- Al2O3 (ceramic, 99.5% pure, 2% porosity, 100 K): thermal conductivity (experimental) 133 W/(m K)
- Ta (bcc, 298 K): thermal conductivity (experimental) 54 W/(m K)